Laboratory data

composition, source, density [g/cm³]
"PdSb2 (Pa-3, pyrite, 298 K)", measured, 8.6
"LiNbO3 (congruent composition, 300 K)", measured, 4.6